Measured properties

formula & method & refractive index \\
\hline
LiNbO3 (trigonal, in the basal plane) & experiment & 2.2322 \\
Y3Al5O12 (Nd-doped laser host, typical value) & experiment & 1.82 \\
YAlO3 (at 1060 nm, perovskite, along c) & experiment & 1.952 \\
K4CdCl6 (at 589 nm, along c, 298 K) & experiment & 1.5907 \\
Zn4(PO4)2(OH)2(H2O)3 (at 589 nm, spencerite, greatest principal value) & experiment & 1.606 \\
CaSO4(H2O)2 (at 434 nm, gypsum, middle principal value) & experiment & 1.5324 \\
Sc(NO3)3(H2O)4 (at 589 nm, middle principal value) & experiment & 1.497 \\
Ba0.7Sr0.3TiO3 (film, at 600 nm, sputtered on SiO2/Si, annealed at 550 C, less dense and crystalline) & experiment & 2.04 \\
Ba4.23Na1.77Nb9.77Ti0.23O30 (along c, 298 K) & experiment & 2.2 \\
PbF2 (at 632.8 nm) & experiment & 1.761 \\
HFe3Al2(PO4)4F(H2O)18 (at 589 nm, mcauslanite, middle principal value) & experiment & 1.531 \\
MnSO4(H2O)4 (P21/c, at 589 nm, least principal value) & experiment & 1.508 \\